Measured properties

Researchers measured TiAg (L1_0 (CuAu type), ordered f.c. tetragonal, incongruent (peritectic)) and found that its melting point is 1040 °C. Researchers measured Ag3SbS3 (pyrargyrite) and found that its melting point is 485 °C. When Sm2O3 is measured, the melting point is 2340 °C. Researchers measured Ba2MnCl6 (incongruent) and found that its melting point is 545 °C. When FeGaCl5 (incongruent) is measured, the melting point is 185 °C. When SiO2 is measured, the melting point is 1730 °C. When K3Pr2Cl9 is measured, the melting point is 615 °C. Researchers measured AgCd2InSe4 (P63mc, wurtzite, approximate) and found that its melting point is 1000 °C. Researchers measured Pm and found that its melting point is 1070 °C. Researchers measured SbGaCl6 and found that its melting point is 60 °C. Researchers measured Np (γ) and found that its melting point is 637 °C. Researchers measured Y2O3 and found that its melting point is 2430 °C. When BaGa2GeS6 (trigonal) is measured, the melting point is 983 °C. Researchers measured FeBe2 and found that its melting point is 1480 °C. Researchers measured ZrC (cubic) and found that its melting point is 3420 °C. When TiO is measured, the melting point is 1750 °C. Researchers measured Tl (β bcc) and found that its melting point is 303 °C. Researchers measured ZrO2 (nonstoichiometric compound) and found that its melting point is 2700 °C. Researchers measured TaBr5 and found that its melting point is 265 °C. Researchers measured Se (γ, hexagonal) and found that its melting point is 217 °C. When B4Cl4 is measured, the melting point is 95 °C. When Rb2TiCl6 (above 1 atm decomposition temperature) is measured, the melting point is 686 °C. When MoO2Cl2 (under 1.7 bar pressure) is measured, the melting point is 170 °C. Researchers measured PbO (massicot, approximate) and found that its melting point is 885 °C.